Laboratory data

[experimental] Y2O3 (Nd-doped, 2.7e20 Nd per cm3, 199 K): thermal conductivity = 0.2 W/(cm K)